Researchers measured YbMn6Ge6 and found that its Néel temperature is 480 K.
Researchers measured FeOOH (β) and found that its Néel temperature is 283 K.
When Fe3F8(H2O)2 (lower transition, ordering of Fe2+ sublattice) is measured, the Néel temperature is 35 K.
Researchers measured GdTe and found that its Néel temperature is 80 K.